[experimental] V3Ga0.8Si0.2 (A15): electron–phonon coupling constant = 0.7
[experimental] Nb0.6Re0.1Zr0.1Hf0.1Ti0.1 (bcc, McMillan): electron–phonon coupling constant = 0.7
[experimental] NbC: electron–phonon coupling constant = 0.72
[experimental] Mg0.70Zn0.30 (amorphous): electron–phonon coupling constant = 0.297